| composition | density [g/cm³], measured |
|---|---|
| Tl2S (R-3, carlinite, directly measured on natural mineral grains) | 8.1 |